According to lab measurements, Mg3Al2Si3O12 (pyrope, diffusion of water, for H2O) has an activation energy of diffusion of 254 kJ/mol.

In the laboratory, Fe (Im-3m, α (bcc ferrite), approximate value, for Fe) shows an activation energy of diffusion of 250 kJ/mol.

In the laboratory, Al0.468Ni0.532 (polycrystal, for Ni, 1273 to 1623 K) shows an activation energy of diffusion of 274.2 kJ/mol.

In the laboratory, Fe (Im-3m, bcc, paramagnetic state, for Mo) shows an activation energy of diffusion of 272.8 kJ/mol.